| compound | interstitial migration energy [eV], measured |
|---|---|
| BaF2 (for F) | 0.78 |
| Mo (bcc, self-interstitial, for Mo) | 0.083 |
| Al2O3 (for Al, along c) | 4.8 |
| Ge (interstitial Cu impurity in p-type Ge, from out-annealing rate of DLTS level, for Cu) | 0.35 |